Experimental results

ZnSe (400 K) | experimental | linear thermal expansion coefficient 7.9 10⁻⁶/K